Laboratory data

formula, source, electronic permittivity
"CdCr2Se4 (spinel, 300 K)", experimental, 9
"NaBr (Fm-3m, NaCl structure, 290 K)", experimental, 2.6
"GaSe (ε, in the basal plane)", experimental, 6.7
CuBr (square of refractive index), experimental, 4.1